LiTaO3 (small-signal, along a, 298 K) | measured | static permittivity 51
PbZr0.55Ti0.45O3 (film, 3.3 um thick film on Pt(111)/Ti/SiO2/Si) | measured | static permittivity 1250
H2O (polycrystal, ice, low-frequency limit, from Curie-Weiss fit; parallel-oriented crystals, in the basal plane, 273 K) | measured | static permittivity 91.2
Ta2O5 (film) | measured | static permittivity 24
Ba3NiTa2O9 (ceramic, at microwave frequency) | measured | static permittivity 23
Ca0.61Nd0.26TiO3 (ceramic, at 7 GHz) | measured | static permittivity 98
Pb(Zr0.7Ti0.3)O3 (ceramic, sintered body) | measured | static permittivity 450
GaPO4 (alpha-quartz type, unclamped, at 1 kHz, along c, 298 K) | measured | static permittivity 6.6
Al2O3 (sapphire, microwave, about 10 GHz, along c) | measured | static permittivity 11.4
Al2O3 (ceramic, at 1 GHz, 99.9% pure, 773 K) | measured | static permittivity 10.3
KNbO3 (epsilon11, clamped, along a) | measured | static permittivity 37
Ca2P2O7 (ceramic, α, microwave frequency) | measured | static permittivity 7.8
SiC (at 0.1 MHz, along c) | measured | static permittivity 10.2
Sm2BaCu0.25Zn0.75O5 (Pnma, ceramic, microwave frequency) | measured | static permittivity 16.9
BaTiO3 (tetragonal, constant stress, [111]-poled multidomain, 20 um domains, along [111], 298 K) | measured | static permittivity 2117
Cu2O (cuprite, at 1 MHz) | measured | static permittivity 7.6
HgS (P3221, α, in the basal plane) | measured | static permittivity 18.2
SiO2 (amorphous, fused quartz, 100 Hz to 100 kHz, 298 K) | measured | static permittivity 3.78
RbBr (at 2 MHz) | measured | static permittivity 5
Mg2Co2Nb2O9 (ceramic, corundum-type, at microwave frequencies) | measured | static permittivity 13.2
CaNb2O6 (at 5 to 500 kHz, along a, 298 K) | measured | static permittivity 22.8
Pb5Ge3O11 (approximate) | measured | static permittivity 30
LiNbO3 (clamped, congruent, doped 1 mol% ZrO2, in the basal plane, 298 K) | measured | static permittivity 62
Ba0.47Sr0.53TiO3 (film, at 100 kHz, sputtered on Ir at 500 C, annealed in O2 at 700 C) | measured | static permittivity 593
CdS (P63mc, wurtzite, from oscillator fit to reflectivity, along c, 290 K) | measured | static permittivity 8.9
AgNa(NO2)2 (at 9.4 GHz, 298 K) | measured | static permittivity 4.5
PbS (298 K) | measured | static permittivity 200
BaTiO3 (film, at 1 MHz, 1 um film, mainly (100)-oriented, on LaNiO3/Pt/Si) | measured | static permittivity 665
LiNbO3 (small alternating voltage, along a, 298 K) | measured | static permittivity 84
CaCO3 (calcite, along c) | measured | static permittivity 8
K0.47Na0.53NbO3 ([001]C-poled, free (constant stress), 1 kHz, along c) | measured | static permittivity 540
Al(OH)3 (α, 298 K) | measured | static permittivity 8.4